LaOs2 is a metal, with no band gap.

OsV3 has no band gap: it is a metal.

ThOs3B2 is a metallic conductor, and has no band gap.

For RbOs2O6, the band gap is zero.

Osmium tetraphosphide is characterized by a band gap of around 0.4 eV.

Osmium sesquisilicide has a band gap of 2.3 eV.